Measured properties

formula	density (experimental) [g/cm³]
Cr2O3 (ceramic, listed as bulk density)	5.21
SiO2 (P42/mnm, stishovite, calculated from cell)	4.287
Nb3Si (hexagonal)	7.8
K2S2	1.973
Ir (293 K)	22.4
Hg2Cl2 (given as specific gravity)	7.15
Ag8GeTe6 (theoretical density from X-ray cell)	7.31
SrAu2Ge2 (I4/mmm, ThCr2Si2 type, X-ray density)	9.89
Zn3Pb3TeV2O14 (trigonal, X-ray density)	6.343
Cu2(PO4)(OH) (Pnnm, libethenite)	3.97
CaF2 (Fm-3m, fluorite, from specific gravity)	3.18
Co5TaB2	10.1
N2H6Cl2 (Pa-3, cubic)	1.42
FeAsO4(H2O)2 (Pbca, scorodite)	3.27
Gd2O2S (Pr-doped)	7.3
ZnS (sphalerite)	4.089
Ca8(Al16Si32O96)(H2O)16 (wairakite, specific gravity, hydrated zeolite)	2.26
PbWO4 (P21/c, raspite)	8.465
Ca0.95Yb0.05F2.05 (Fm-3m, ceramic, fluorite)	3.48
Ag3SbS3 (trigonal)	5.76
NaY(SeO3)2 (Pna21, calculated from X-ray cell)	4.132
Y2SiO5 (Ce-doped)	4.5
U2AlCo3 (P63/mmc, MgZn2 type)	12.97
LiI (Eu-doped scintillator, 6Li-enriched)	4.1
Ni36Fe32Cr14P12B6 (amorphous)	7.46
Al2O3 (corundum, specific gravity)	4
SiO2 (amorphous, fused silica, flame hydrolysis (wet), Type III)	2.201
RhSb2 (X-ray density)	9
ScS	3.66
Na7.88(Si6Al6O24)(CO3)0.73(S3)0.30(H2O)1.32 (powder, calculated from X-ray cell)	2.249
Cu0.951Zn0.049 (Fm-3m, α (fcc))	8.86
ZrF4 (monoclinic)	4.54